Reported measurements

Task: give the experimental result for Y (P63/mmc, α).
Answer: elastic constant C13 20 GPa

Q: What elastic constant C13 has been measured for RbH2AsO4?
A: 2.3 GPa.

Task: give the experimental result for Be3Al2Si6O18 (hexagonal, 298 K).
Answer: elastic constant C13 118 GPa

Q: What elastic constant C13 has been measured for Si3N4 (β, whiskers)?
A: 120 GPa.

Q: What elastic constant C13 has been measured for (NH4)2BeF4 (230 K)?
A: 17 GPa.

Q: What elastic constant C13 has been measured for ZnO (zincite)?
A: 106 GPa.

Q: What elastic constant C13 has been measured for In (bct, 300 K)?
A: 42 GPa.

Q: What elastic constant C13 has been measured for Li2GeO3 (orthorhombic, 293 K)?
A: 42 GPa.

Task: give the experimental result for BeO (bromellite).
Answer: elastic constant C13 88 GPa

Task: give the experimental result for Ho (P63/mmc, hcp).
Answer: elastic constant C13 21 GPa

Q: What elastic constant C13 has been measured for Hg (trigonal, 83 K)?
A: 30 GPa.

Q: What elastic constant C13 has been measured for Ti (hexagonal, 873 K)?
A: 69 GPa.

Q: What elastic constant C13 has been measured for ZnO (Li-doped, high resistivity, 800 C annealed)?
A: 105 GPa.

Task: give the experimental result for LiTaO3 (constant electric field, 298 K).
Answer: elastic constant C13 80 GPa

Task: give the experimental result for NaNO3 (R-3c, nitratine, 298 K).
Answer: elastic constant C13 19 GPa

Q: What elastic constant C13 has been measured for In (adiabatic, 298 K)?
A: 42 GPa.